Laboratory data

| compound | refractive index, experimental |
|---|---|
| TiO2 (at 4300 nm) | 2.45 |
| KGd(WO4)2 (C2/c, at 1180 nm, monoclinic, middle principal value) | 1.979 |
| Ca6(Al12Si18O60)(H2O)36 (at 589 nm, cowlesite, natural, original occurrences, middle principal value) | 1.515 |
| CaCO3 (at 589 nm, aragonite, mean over polarisations) | 1.61 |
| GaP (at 630 nm, 297.65 K) | 3.3132 |
| CaMgB6O11(H2O)6 (at 589 nm, hydroboracite, greatest principal value) | 1.565 |
| ZnSO4(H2O)7 (orthorhombic, single value listed) | 1.457 |
| FeSiO3 (P21/c, at 589 nm, clinoferrosilite, middle principal value) | 1.767 |
| KAl2OH(PO4)2(H2O)2 (at 589 nm, greatest principal value) | 1.568 |
| ZrSiO4 (at 589 nm, zircon, high zircon, natural gem, least principal value) | 1.96 |
| SiO2 (amorphous, at 193 nm) | 1.5607 |
| RbFe(SeO4)2(H2O)12 (at 589 nm, alum) | 1.507 |